Task: give the experimental result for KBr (for H2, 453 to 673 K).
Answer: diffusion prefactor D0 50 cm²/s

Q: What diffusion prefactor D0 has been measured for Fe (Im-3m, α, ferromagnetic, for Co, 956 to 1000 K)?
A: 7.19 cm²/s.

Task: give the experimental result for Nb (Im-3m, bcc, for O).
Answer: diffusion prefactor D0 0.0042 cm²/s

Q: What diffusion prefactor D0 has been measured for Ta (dilute limit, above 250 K, for H)?
A: 0.00042 cm²/s.

Task: give the experimental result for Fe (Fm-3m, polycrystal, γ, for Cr, 1223 to 1673 K).
Answer: diffusion prefactor D0 10.8 cm²/s

Q: What diffusion prefactor D0 has been measured for Ni (for Ni, 1422 to 1663 K)?
A: 1.39 cm²/s.

Q: What diffusion prefactor D0 has been measured for Zr (polycrystal, α, for Mo, 873 to 1123 K)?
A: 6.22e-08 cm²/s.

Q: What diffusion prefactor D0 has been measured for Si (neutral-defect contribution to intrinsic diffusivity, for P)?
A: 3.85 cm²/s.

Task: give the experimental result for Au (for Au, 1073 to 1293 K).
Answer: diffusion prefactor D0 0.16 cm²/s

Task: give the experimental result for Si (for As).
Answer: diffusion prefactor D0 60 cm²/s

Q: What diffusion prefactor D0 has been measured for Cu0.747Zn0.253 (for Cu, 1043 to 1193 K)?
A: 0.067 cm²/s.

Task: give the experimental result for Fe (γ, for Fe).
Answer: diffusion prefactor D0 1.3 cm²/s

Q: What diffusion prefactor D0 has been measured for Pd (fcc, for H)?
A: 0.0029 cm²/s.

Q: What diffusion prefactor D0 has been measured for Fe0.98V0.02 (for Fe, 973 to 1773 K)?
A: 1.39 cm²/s.

Q: What diffusion prefactor D0 has been measured for Si (interstitial Au, dislocated crystals, for Au, 973 to 1373 K)?
A: 0.00024 cm²/s.

Task: give the experimental result for Zr (β, for V, 1143 to 1473 K).
Answer: diffusion prefactor D0 0.0076 cm²/s

Q: What diffusion prefactor D0 has been measured for Ti (polycrystal, β, for Ni, 1173 to 1523 K)?
A: 0.0092 cm²/s.

Q: What diffusion prefactor D0 has been measured for Ti (for C)?
A: 5.1 cm²/s.

Q: What diffusion prefactor D0 has been measured for Fe0.9087Cr0.0913 (polycrystal, for Fe, 1173 to 1313 K)?
A: 0.12 cm²/s.

Task: give the experimental result for CaF2 (Fm-3m, fluorite type, for F).
Answer: diffusion prefactor D0 134 cm²/s

Task: give the experimental result for Si (neutral-vacancy component only, for P).
Answer: diffusion prefactor D0 3.9 cm²/s

Q: What diffusion prefactor D0 has been measured for Ti (Im-3m, β, above about 1200 C, for Mn)?
A: 12 cm²/s.

Q: What diffusion prefactor D0 has been measured for Ni (Fm-3m, fcc, for Ni)?
A: 1.3 cm²/s.

Q: What diffusion prefactor D0 has been measured for Fe (γ, for Fe)?
A: 0.49 cm²/s.

Task: give the experimental result for Ag0.9975Pb0.0025 (for Pb, 973 to 1073 K).
Answer: diffusion prefactor D0 0.22 cm²/s

Task: give the experimental result for Mg (for Mg).
Answer: diffusion prefactor D0 1.5 cm²/s

Q: What diffusion prefactor D0 has been measured for Al (for Al)?
A: 0.173 cm²/s.

Q: What diffusion prefactor D0 has been measured for InSb (for In)?
A: 1.8e+13 cm²/s.

Task: give the experimental result for NaCl (for Zn, 810 to 1000 K).
Answer: diffusion prefactor D0 0.04 cm²/s

Q: What diffusion prefactor D0 has been measured for MgO (oxygen vacancy diffusion, from Fe3+ band reduction in H2+Ar, for O vacancy, 1073 to 1473 K)?
A: 363 cm²/s.

Task: give the experimental result for Zr (polycrystal, β, for P, 1223 to 1473 K).
Answer: diffusion prefactor D0 0.33 cm²/s

Q: What diffusion prefactor D0 has been measured for PbS (with Ag2S added, for Cu, 473 to 773 K)?
A: 0.005 cm²/s.